{"formula": "Rb (298.15 K)", "source": "experimental", "standard entropy [J/(mol K)]": 77}